Laboratory data

compound & method & surface energy [J/m²] \\
\hline
NaCl ((100) face, 77 K) & experiment & 0.28 \\